Reported measurements

formula, source, volume thermal expansion coefficient [10⁻⁶/K]
"Al4.5Si1.5O9.75 (Pbam, mullite, 1273 to 1873 K)", measured, 22.4
"Hg (solid, 233.65 K)", measured, 171
"CaFeSi2O6 (C2/c, hedenbergite, 297 to 1273 K)", measured, 29.8
"HIO3 (mean over range, 83 to 195 K)", measured, 110
"Na0.56Ca0.44Al1.44Si2.56O8 (plagioclase, 673 K)", measured, 17
KI, measured, 126
"Er2(WO4)3 (Pbcn, orthorhombic, 473 to 1073 K)", measured, -20.1
Cu (373 K), measured, 50
"GaPO4 (C2221, low cristobalite, orthorhombic, mean below transition to cubic phase)", measured, 62.2
Mg2SiO4 (ringwoodite), measured, 30.7
KNO3 (78 to 195 K), measured, 140
HBr (solid), measured, 540
"Al2O3 (corundum, 300 K)", measured, 16.2
Cd (483 K), measured, 105